Reported measurements

Task: give the experimental result for Sn (4s1/2, for Sn).
Answer: core-level binding energy 137 eV